Experimental results

## (TaNb)0.6HfZrTi (polycrystal, as-cast, arc-melted)
Experimental results
Young's modulus: 73 GPa

## Ru (P63/mmc, close-packed hexagonal)
Experimental results
Young's modulus: 412 GPa

## BeO (ceramic, α, hexagonal, 99.5% pure, bulk density 2.90 g/cm3)
Experimental results
Young's modulus: 352 GPa

## Nb
Experimental results
Young's modulus: 108 GPa

## InP (along [001], 300 K)
Experimental results
Young's modulus: 61 GPa

## Fe (isotropic aggregate, 293 K)
Experimental results
Young's modulus: 211 GPa

## C (Fd-3m, diamond, along [111])
Experimental results
Young's modulus: 1140 GPa

## Cu
Experimental results
Young's modulus: 128 GPa